formula	Curie temperature (measured) [K]
Co2TiSn	350
SmFe10SiC0.5	460